Measured properties

[experimental] PbFe0.5Ta0.5O3 (perovskite, 298 K): unit cell = a = 4.007 Å
[experimental] Na0.46WO3: unit cell = a = 3.825 Å
[experimental] Ag2HgGeS4 (orthorhombic): unit cell = a = 8.025 Å
[experimental] LaCrO3 (perovskite): unit cell = a = 3.88 Å
[experimental] U(PO4)(OH) (vyacheslavite): unit cell = a = 6.96 Å, b = 9.07 Å, c = 12.27 Å
[experimental] TaS2 (R3m, 3R): unit cell = a = 3.32 Å, c = 17.9 Å
[experimental] Mg3TiB2O8 (warwickite): unit cell = a = 9.2 Å, b = 9.45 Å, c = 3.01 Å
[experimental] SiO2 (P63/mmc, HP tridymite, high-temperature phase, listed with 460 C): unit cell = a = 5.05 Å, c = 8.27 Å
[experimental] SiO2 (low quartz (α-quartz)): unit cell = a = 4.913 Å
[experimental] BC2N (hexagonal): unit cell = a = 2.43 Å
[experimental] La3Si2 (P4/mbm, U3Si2 type): unit cell = a = 7.87 Å, c = 4.5 Å
[experimental] BaBiO3 (powder, perovskite, pseudo-cubic cell parameter of monoclinic crystal): unit cell = a = 4.354 Å
[experimental] KAlSi3O8 (microcline, triclinic): unit cell = a = 8.581 Å, b = 12.961 Å, c = 7.223 Å
[experimental] Ne (fcc, 0 K): unit cell = a = 4.43 Å
[experimental] BiCrO3 (pseudotriclinic): unit cell = a = 3.906 Å, b = 3.87 Å, c = 3.906 Å
[experimental] CdS (F-43m, zincblende): unit cell = a = 5.835 Å
[experimental] Ca4Al8Si28O72(H2O)28 (stellerite): unit cell = a = 13.55 Å, b = 18.26 Å, c = 17.8 Å
[experimental] Cs2KPrF7 (cubic, (NH4)3ZrF7 type): unit cell = a = 9.666 Å
[experimental] Cd5Rb2Al12Si12O48 (Pm-3m, zeolite A): unit cell = a = 12.202 Å
[experimental] Zn (hexagonal): unit cell = a = 2.66 Å
[experimental] Dy2SiO5 (RE2[SiO4]O structure type B, B2/b setting, unique axis c): unit cell = a = 14.38 Å, b = 10.42 Å, c = 6.74 Å
[experimental] TaSe3 (monoclinic): unit cell = a = 10.402 Å, b = 3.495 Å, c = 9.829 Å
[experimental] K6(Sb12O18)(SbSe3)2(H2O)6 (P63, cetineite type): unit cell = a = 29.26 Å, c = 5.616 Å
[experimental] SmNi0.51Ga1.49 (KHg2 type): unit cell = a = 7.21 Å, b = 4.41 Å, c = 7.62 Å